Measured properties

- Au (Fm-3m, fcc, 300 K): bulk modulus (measured) 172.9 GPa
- C70 (fcc C70 fullerite): bulk modulus (measured) 7.9 GPa
- Al (isothermal, 100 K): bulk modulus (measured) 78.4 GPa
- H2O (ice VII, extrapolated to zero pressure, 300 K): bulk modulus (measured) 20.4 GPa
- EuSe (Fm-3m, cubic): bulk modulus (measured) 48 GPa
- LiCl (Fm-3m, rock salt, isothermal, 295 K): bulk modulus (measured) 29.53 GPa
- Fe0.72Pt0.28 (adiabatic, ferromagnetic state, 298 K): bulk modulus (measured) 120 GPa
- BaSO4 (barite, isotropic polycrystalline average): bulk modulus (measured) 53 GPa
- As: bulk modulus (measured) 59 GPa
- CrTe: bulk modulus (measured) 45.2 GPa
- FeSiO3 (ferrosilite (orthorhombic pyroxene), adiabatic, 298 K): bulk modulus (measured) 101 GPa
- FeOOH: bulk modulus (measured) 111 GPa
- ZrB2 (P6/mmm, hexagonal, from single-crystal elastic constants): bulk modulus (measured) 240 GPa
- CoS2 (cattierite, linear P-V fit to 3.6 GPa): bulk modulus (measured) 118.3 GPa
- ZrC (Fm-3m, rock salt, from measured single-crystal elastic constants): bulk modulus (measured) 223 GPa
- Dy (adiabatic): bulk modulus (measured) 41.1 GPa
- Tm2O3 (Ia-3, polycrystal, Mn2O3 type, adiabatic, 96% dense, 293 K): bulk modulus (measured) 130.14 GPa
- CaCO3 (R-3c, calcite): bulk modulus (measured) 76.8 GPa
- LiBr (Fm-3m, NaCl type): bulk modulus (measured) 25.7 GPa
- Fe3O4 (Fd-3m, magnetite): bulk modulus (measured) 186 GPa
- CaCO3 (R-3c, calcite, adiabatic, Hill average from measured single-crystal stiffnesses, 298 K): bulk modulus (measured) 76.12 GPa
- Si (Fd-3m, diamond): bulk modulus (measured) 99.23 GPa
- Fe2SiO4 (Fd-3m, γ, spinel, isothermal, K' fitted simultaneously): bulk modulus (measured) 202 GPa
- Ag (300 K): bulk modulus (measured) 104 GPa
- KI (Fm-3m, rock salt, adiabatic, 298 K): bulk modulus (measured) 12.15 GPa
- Y (isothermal): bulk modulus (measured) 44.9 GPa
- Fe (isothermal, 300 K): bulk modulus (measured) 168 GPa
- GaN (6-coordinate, high-pressure phase): bulk modulus (measured) 235 GPa
- AgF (Fm-3m, B1): bulk modulus (measured) 61 GPa
- CaCO3 (calcite, 298 K): bulk modulus (measured) 69 GPa
- AgCl (Fm-3m, rock salt, isothermal, 293 K): bulk modulus (measured) 41.77 GPa
- Ti (P63/mmc, hcp, self-consistent average of single-crystal elastic constants, 298 K): bulk modulus (measured) 107.3 GPa